compound, source, unit cell
"CaPrBaCu3O7 (polycrystal, tetragonal, 298 K)", lab-measured, "a = 3.875 Å, c = 11.603 Å"
"AuAl2 (Fm-3m, fluorite)", lab-measured, a = 6.012 Å
"CoTi (bcc, 298 K)", lab-measured, a = 2.994 Å
Ca5(AsO3OH)2(AsO4)2(H2O)9 (ferrarisite), lab-measured, "a = 8.294 Å, b = 6.722 Å, c = 11.198 Å"
NaGaO2 (β-NaFeO2 type), lab-measured, "a = 5.3 Å, b = 5.52 Å, c = 7.2 Å"
Pb5(PO4)3OH (apatite), lab-measured, "a = 9.88 Å, c = 7.41 Å"
HgO (orthorhombic), lab-measured, "b = 3.52 Å, c = 5.515 Å"
"CuU3O10 (powder, hexagonal, probably subcell)", lab-measured, "a = 3.77 Å, c = 4.17 Å"
"SrTe (Fm-3m, NaCl type, 298 K)", lab-measured, a = 6.66 Å
"KAl(NH2)4 (α, orthorhombic)", lab-measured, "a = 10 Å, b = 5.8 Å, c = 10.14 Å"
"K2AlF5 (P4/mmm, K2AlF5-1, Cs2MnF5 type, approximate, rounded value)", lab-measured, "a = 5.97 Å, c = 3.7 Å"
Mg2Al4Si5O18 (cordierite), lab-measured, "a = 9.739 Å, b = 17.08 Å, c = 9.345 Å"
"Gd1.2Mo6Se8 (powder, Chevrel, 298 K)", lab-measured, c = 11.86 Å
NaCoF4 (NaTiF4 type), lab-measured, "a = 4.965 Å, b = 5.516 Å, c = 10.8 Å"
Mn4Al11 (triclinic), lab-measured, "a = 5.095 Å, b = 8.879 Å, c = 5.051 Å"
"AlF3(H2O) (Pm-3m, cubic)", lab-measured, a = 3.61 Å
TiSi, lab-measured, "a = 6.492 Å, b = 3.678 Å, c = 4.97 Å"
Tl2Mo6Se6 (P63/m), lab-measured, a = 8.933 Å
"FeGa2O4 (Fd-3m, spinel)", lab-measured, a = 8.363 Å
K2SnO3, lab-measured, "a = 5.74 Å, b = 10.34 Å, c = 7.14 Å"
BaPd2As2 (CeMg2Si2 type), lab-measured, "a = 4.346 Å, c = 5.758 Å"
Cs2ReF6 (trigonal), lab-measured, "a = 6.32 Å, c = 4.99 Å"
Cs0.09TiS2 (powder), lab-measured, "a = 3.41 Å, c = 43.3 Å"
"Li (Im-3m, bcc, 78 K)", lab-measured, a = 3.482 Å
(NH4)2Mg(SO4)2(H2O)6 (boussingaultite), lab-measured, "a = 9.3 Å, b = 12.6 Å, c = 6.21 Å"
Co(NH3)5(NCS)(NCS)2 (cubic), lab-measured, a = 10.94 Å
"K2Sn(OH)6 (R-3, Na2Sn(OH)6 type)", lab-measured, c = 12.803 Å
"Ni53Mn25Ga22 (I4/mmm, powder, tetragonal, 100 K)", lab-measured, "a = 3.84 Å, c = 6.618 Å"
"Ce (α, face-centered cubic, 77 K)", lab-measured, a = 4.85 Å
"Rb2Pt4Se6 (powder, K2Pt4S6 type)", lab-measured, "a = 7.35 Å, c = 20.2 Å"
Ca2Cu2Si3O8(OH)4 (kinoite), lab-measured, "a = 6.991 Å, b = 12.884 Å, c = 5.655 Å"
"LiSi10Al2ON15 (P31c, α'-sialon (α-Si3N4 type))", lab-measured, "a = 7.83 Å, c = 5.67 Å"